Experimental results

Sb2S3 (298 K) | experimental | formation enthalpy -160 kJ/mol
FeCr2O4 (cubic) | experimental | formation enthalpy -1450 kJ/mol
Pr2O3 (298 K) | experimental | formation enthalpy -1830 kJ/mol
Cr2O3 | experimental | formation enthalpy -1130 kJ/mol
AgF2 (298 K) | experimental | formation enthalpy -347 kJ/mol
FeO (Fm-3m, NaCl type) | experimental | formation enthalpy -266 kJ/mol
SnO2 (cassiterite, 298 K) | experimental | formation enthalpy -578 kJ/mol
Na2Mo2O7 (orthorhombic, 298 K) | experimental | formation enthalpy -2360 kJ/mol
PbF2 (PbCl2 type) | experimental | formation enthalpy -666 kJ/mol
CdO (298 K) | experimental | formation enthalpy -260 kJ/mol
ZnCO3 (298.15 K) | experimental | formation enthalpy -813 kJ/mol
MoO3 (Pnma, molybdite, 298.15 K) | experimental | formation enthalpy -745 kJ/mol